Reported measurements

InP (interstitial, for Ag) | measured | diffusion prefactor D0 0.0005 cm²/s
Ti (polycrystal, β, for C, 1223 to 1923 K) | measured | diffusion prefactor D0 0.0032 cm²/s
Fe (α, for O, 1023 to 1123 K) | measured | diffusion prefactor D0 0.0038 cm²/s
Nb (polycrystal, for Fe, 1663 to 2373 K) | measured | diffusion prefactor D0 1.5 cm²/s
AuZn (β', for Zn, 701 to 923 K) | measured | diffusion prefactor D0 1.93 cm²/s
V (high-temperature branch, rounded value, for V, 1629 to 2106 K) | measured | diffusion prefactor D0 200 cm²/s
Ag (for O, 680 to 1140 K) | measured | diffusion prefactor D0 0.00366 cm²/s
Li (polycrystal, for Sb, 414 to 449 K) | measured | diffusion prefactor D0 1.6e+10 cm²/s